compound	standard entropy (lab-measured) [J/(mol K)]
PbI2 (298 K)	176.9
Sr2Bi2O5 (298.15 K)	261.2
CsCl (298 K)	101
KCl (298 K)	82.73